| compound | formation enthalpy [kcal/mol], experimental |
|---|---|
| MoB2 (P6/mmm, AlB2 type, 298 K) | -23 |
| Pb2B10O17 (polycrystal, 298 K) | -1694 |
| MnSO4 (298 K) | -254.5 |
| (CaO)3(Al2O3)(CaCO3)(H2O)10.68 | -1956 |
| Ca2Pb | -47 |
| UHg2 | -3.9 |
| P4O10 (hexagonal, relative to triclinic red P, 298 K) | -696.4 |
| CaO (298 K) | -150.6 |
| BaI2 | -136.1 |
| MnS2 (298 K) | -53.5 |
| NH4ZrF5 | -581.2 |
| Th(WO4)2 | -710.8 |
| PbO2 (plattnerite) | -66.21 |
| FeTe2 (298 K) | -17.2 |
| ThS (298 K) | -100 |
| UBe13 (298 K) | -39 |